Measured properties

NaCl (Fm-3m, rock salt, mean over 13 to 45 C, 286 to 318 K) | measured | heat capacity 53.6 J/(mol K)
CsBr (cubic) | measured | heat capacity 51.76 J/(mol K)
Cu | measured | heat capacity 24.52 J/(mol K)
CdSiO3 (298 K) | measured | heat capacity 88.2 J/(mol K)